Some typical values of the gap are 1.59 eV for KCeSe4 and 0.35 eV for KFeS2.